Task: give the experimental result for Al (Fm-3m, ccp (cF4, Cu type), to hcp (hP2, Mg type), 298 K).
Answer: transition pressure 217 GPa